By experiment, one obtains for Ge (donor or acceptor, type undetermined, for Cu) a defect level below the conduction band of 0.26 eV.